formula & method & optical gap [eV] \\
\hline
CeRu4Sb12 (filled skutterudite, zero gap from resistivity, optical) & experiment & 0.05 \\
Si3N4 (amorphous, film, Tauc gap, hydrogenated a-SiN near stoichiometric composition, approximate) & experiment & 5.2 \\
SiC (P63mc, 4H, transmission and reflectivity, 298 K) & experiment & 3.2 \\
TiO2 (diffuse reflectance spectroscopy) & experiment & 3.12 \\
PbTe (Fm-3m, rock-salt, direct, 300 K) & experiment & 0.32 \\
SrBi2O6 (PbSb2O6 type, diffuse reflectance) & experiment & 1.93 \\
As2SSe2 (amorphous, photon energy where absorption coefficient is about 8 cm-1, optical transmission, 298 K) & experiment & 1.62 \\
GaAs (approximate optical threshold, optical absorption, 298 K) & experiment & 1.45 \\
SrSnO3 (Cr-doped, chemical precipitation) & experiment & 3.8 \\
Se (trigonal, 298 K) & experiment & 1.85 \\
SnS2 (film, hexagonal) & experiment & 2.18 \\
Si0.905H0.095 (amorphous, film, a-Si:H, 9.5 at.% H, deposited at 75 C) & experiment & 1.9 \\
ZnFe2O4 (Fd-3m, powder, spinel, calcined at 1000 °C, UV-Vis diffuse reflectance) & experiment & 1.9 \\
CdSe0.65Te0.35 (P63mc, film, wurtzite, approximate, n-type polycrystalline painted film, photocurrent spectral response) & experiment & 1.45 \\
TlI & experiment & 2.5 \\
V2O5 (film, sol-gel, sol synthesized at 55 °C, annealed 320 °C, Tauc plot) & experiment & 2.66 \\
SrTi(PO4)2 (UV absorption edge, UV-Vis absorption) & experiment & 3.6 \\
InSb (film, cubic, polycrystalline film, optical absorption) & experiment & 0.21 \\
TiO2 (film, 0.01% Fe-doped, indirect-type Tauc plot, UV-Vis Tauc plot) & experiment & 2.85 \\
GaP (amorphous, film, flash evaporated at 100 K, annealed at 525 K) & experiment & 1.55 \\
Ag2In2GeSe6 (300 K) & experiment & 1.55 \\
Sn0.95Mg0.05O2 (film, direct-gap plot, spin-coated on quartz, nominal Mg content, transmission Tauc plot) & experiment & 3.72 \\
In2O3 (film, doped with 0.5 at% Eu (Eu/In), direct transition, Tauc plot) & experiment & 4.17 \\
AgGaGe4Se10 (at fixed absorption level 300 cm-1, optical transmission, 300 K) & experiment & 2.21 \\
SnSe (film, orthorhombic, direct, spray pyrolysis film deposited at 350 C, optical transmittance and absorbance) & experiment & 1.08 \\
ZnYb2S4 (Er2MnS4 type, approximate, optical absorption) & experiment & 2.5 \\
ZnO (crystalline) & experiment & 3.34 \\
MoSe2 (film, indirect, (alpha h nu)^1/2 plot, optical absorption Tauc plot, 298 K) & experiment & 1.16 \\
ZnO (film, nominally 8% Al-doped, ZnO/ZnO:Al double layer, sprayed sol-gel, Tauc plot) & experiment & 3.1 \\
TiS2 (P-3m1, C6, Ti1+xS2, x near 0, 298 K) & experiment & 0.7 \\
ZnO (film, undoped) & experiment & 3.32 \\
TiO2 (P42/mnm, rutile, nanowire array, about 100 nm diameter, UV-visible absorption, 298 K) & experiment & 3.12 \\